Values from experiment

compound & method & melting point [°C] \\
\hline
BeF2 (approximate, at least 99% purity) & experiment & 540 \\
OsO3F2 & experiment & 170 \\
TlGaGeS4 & experiment & 807 \\
NbB2 & experiment & 2997 \\